formula, source, saturation moment per atom [μB]
"Co2B (I4/mcm, Al2Cu type)", measured, 0.507
"La0.60Ba0.40Fe0.10Mn0.90O3 (perovskite, maximum field 2 T, 10 K)", measured, 0.592